Laboratory data

formula, source, Pockels coefficient [pm/V]
"GaAs (at 10600 nm, r41, clamped)", experimental, 1.5
"Gd2(MoO4)3 (orthorhombic, r23, unclamped)", experimental, -2.31
"LiNbO3 (at 633 nm, r33, unclamped)", experimental, 32.2
"Bi12GeO20 (at 500 nm, r41)", experimental, 3.4